Laboratory data

compound & method & density [g/cm³] \\
\hline
H2O (P42/nmc, ice VI, 110 K) & experiment & 1.33 \\
BaGd2Se4 (Pnma, CaFe2O4 type) & experiment & 6.11 \\
MgCl2 (hexagonal) & experiment & 2.325 \\
LiClO4 (given as specific gravity) & experiment & 2.43 \\
K2FeF5 (Pna21, orthorhombic, Pn2_1a) & experiment & 3.16 \\
Cu3SbSe4 & experiment & 5.77 \\
Si3N4 (ceramic, hexagonal, theoretical density) & experiment & 3.2 \\
Zn (initial density of shock samples) & experiment & 7.138 \\
KMg3(AlSi3O10)(OH)2 (C2/m, phlogopite, specific gravity) & experiment & 2.86 \\
AgFeS2 (I-42d, lenaite) & experiment & 4.6 \\
Sm(NO3)3(H2O)6 (triclinic) & experiment & 2.375 \\
CrBr3(H2O)6 (dibromotetraaquo isomer) & experiment & 2.49 \\
LaNi4.7Al0.3 & experiment & 8 \\
LiI (Eu-doped scintillator) & experiment & 4.06 \\
Na3.41Eu2.59AlSb4 (hexagonal, calculated from X-ray cell, 200 K) & experiment & 4.69 \\
Bi2Te3 (hexagonal, 298 K) & experiment & 7.859 \\
ZnTe (zincblende, 300 K) & experiment & 5.65 \\
Li2C2 (orthorhombic) & experiment & 1.31 \\
Pd2SnCu (Pmmm, cabriite, calculated from measured cell) & experiment & 10.7 \\
Fe3Al2Si3O12 (almandine, X-ray density, synthetic end member) & experiment & 4.315 \\
La(Co0.67Nb0.33)O3 (perovskite-type) & experiment & 6.948 \\
La0.6Sm1.4SiO5 (solid solution) & experiment & 6.2 \\
Lu2Si2O7 (powder, type C (monoclinic), 293 K) & experiment & 6.02 \\
NaAlSi2O6 (jadeite) & experiment & 3.229 \\